In the laboratory, Bi (given as specific gravity) shows a density of 9.81 g/cm³.
In the laboratory, PbSO4 (Pnma, anglesite, specific gravity) shows a density of 6.4 g/cm³.
In the laboratory, CsB3O5 shows a density of 3.357 g/cm³.
According to lab measurements, Cd (cph, 293.2 K) has a density of 8.65 g/cm³.
In the laboratory, FeS2 (Pnnm, marcasite, specific gravity of mineral) shows a density of 4.92 g/cm³.
In the laboratory, ZnSe2O5(H2O)3 (calculated from cell) shows a density of 3.271 g/cm³.
In the laboratory, AgNO3 shows a density of 4.328 g/cm³.
In the laboratory, Tl3AsS4 shows a density of 6.2 g/cm³.
In the laboratory, Na8Al8Si16O48(H2O)24 (P63/mmc, gmelinite) shows a density of 2.03 g/cm³.
According to lab measurements, SnPS2.86Se0.14 (monoclinic, calculated from lattice parameters) has a density of 3.642 g/cm³.
In the laboratory, UPt3 (hcp) shows a density of 19.4 g/cm³.
In the laboratory, W0.6N (P63, film, δ_H^IV, X-ray density from approximate composition) shows a density of 10.63 g/cm³.
According to lab measurements, NH4Tb(SO4)2(H2O)4 (298 K) has a density of 2.75 g/cm³.
According to lab measurements, Pb2V2Se2O11 (triclinic, from X-ray cell) has a density of 5.914 g/cm³.
According to lab measurements, Cu3As (P-3c1, hexagonal) has a density of 7.85 g/cm³.
According to lab measurements, Fe0.885S (P63/mmc, pyrrhotite, defect niccolite type, 301 K) has a density of 4.625 g/cm³.
According to lab measurements, HAl(UO2)4(PO4)4(H2O)40 (uranospathite, orthorhombic, calculated from X-ray cell) has a density of 2.54 g/cm³.
In the laboratory, RhSbTe (pyrite-type derivative, 298 K) shows a density of 8.96 g/cm³.
In the laboratory, Ba4Fe2S7.333 (P-1) shows a density of 4.15 g/cm³.
In the laboratory, NiAs (P63/mmc, niccolite) shows a density of 7.6 g/cm³.
According to lab measurements, BeO (P63mc, bromellite, X-ray density) has a density of 3.009 g/cm³.
According to lab measurements, MnO (298 K) has a density of 5.45 g/cm³.
In the laboratory, La2.64Dy1.36Ge3S12 (trigonal, calculated from X-ray cell) shows a density of 4.63 g/cm³.
In the laboratory, Na2Co5Mo4Cl4O16 (C2/m, X-ray density) shows a density of 3.92 g/cm³.
According to lab measurements, KCa(Al3Si5O16)(H2O)6 (phillipsite, specific gravity of mineral) has a density of 2.2 g/cm³.
According to lab measurements, Al3Ni (Pnma, orthorhombic) has a density of 3.95 g/cm³.
According to lab measurements, KAlP2O7 (monoclinic, experimental density) has a density of 2.923 g/cm³.
In the laboratory, Fe3Al2(SiO4)3 (Ia-3d, garnet, calculated from cell) shows a density of 4.313 g/cm³.
According to lab measurements, V16N1.5 (P42/mnm, tetragonal, X-ray density) has a density of 6 g/cm³.
According to lab measurements, Na4Al3Si3O12Cl (sodalite, 298 K) has a density of 2.326 g/cm³.
According to lab measurements, NaAlSi2O6(H2O) (analcime, cubic) has a density of 2.26 g/cm³.
In the laboratory, CaAl2(PO4)2(OH)2(H2O) (gatumbaite, X-ray density from cell) shows a density of 2.95 g/cm³.